Reported measurements

Experiments find that ErMn2 (P63/mmc, hexagonal Laves C14, for Er) has an effective paramagnetic moment of 9.56 μB.

Experiment gives SrCoO3 (perovskite, for Co) an effective paramagnetic moment of 3.4 μB.

Experiments find that CrCl3 (for Cr, 14 to 230 K) has an effective paramagnetic moment of 3.85 μB.

Experiments find that Ru(NH3)6Cl3 (low-spin, for Ru, 300 K) has an effective paramagnetic moment of 2.13 μB.

Experiments find that USn3 (for U, 50 to 280 K) has an effective paramagnetic moment of 2.56 μB.

Experiment gives V2O3 (from susceptibility below 300 K, for V) an effective paramagnetic moment of 2.37 μB.

Experiment gives Ho2Co7B3 (for Co) an effective paramagnetic moment of 2.21 μB.

Experiment gives GdF3 (for Gd, 300 K) an effective paramagnetic moment of 7.79 μB.

Experiments find that Cs3Mo2Cl9 (at 298 K, Mo-Mo bonded pairs, for Mo, 298 K) has an effective paramagnetic moment of 0.6 μB.

Experiments find that URu2Al10 (YbFe2Al10 type, Curie-Weiss fit above 150 K, for U, along [100]) has an effective paramagnetic moment of 3.5 μB.

Experiment gives Xe4MnF28 (for Mn, 94 to 286 K) an effective paramagnetic moment of 3.86 μB.

Experiments find that Li3NiZnBiO6 (polycrystal, for Ni) has an effective paramagnetic moment of 2.9 μB.

Experiments find that CoGa0.5Rh1.5O4 (Fd-3m, spinel, quenched from 1273 K, for Co) has an effective paramagnetic moment of 4.75 μB.

Experiments find that AmF3 (for Am) has an effective paramagnetic moment of 0.63 μB.

Experiments find that Sr2CoTaO6 (perovskite, Co/M disordered, Curie-Weiss behaviour unclear, for Co) has an effective paramagnetic moment of 1.79 μB.

Experiments find that Li7UO6 (for U, 4 to 300 K) has an effective paramagnetic moment of 0.45 μB.